Laboratory data

composition	shear modulus (lab-measured) [GPa]
ZnS (cubic (c-ZnS))	31.5
H2O (ice, 269 K)	3.7
KAlSi3O8 (orthoclase, isotropic mean value for mineral)	24.2
Dy (polycrystal, 298 K)	25.5